Laboratory data

formula & method & Curie temperature [K] \\
\hline
FeTe (hexagonal, 4 nm thick CVD nanoplate) & experiment & 170 \\
K5V3F14 (chiolite type) & experiment & 18 \\
Er0.9Tb0.1 (on cooling, transition to conical ferromagnetic structure) & experiment & 24 \\
YFe2 (Laves phase, crystalline compound) & experiment & 535 \\